Experimental results

Measurements on TeCl4 (relative to I-125 in Cu source, for Te) yield an isomer shift of 1.2 mm/s. Measurements on Rh (dilute 181Ta impurity in host metal (181W source), relative to Ta metal absorber, for Ta, 298 K) yield an isomer shift of -29 mm/s.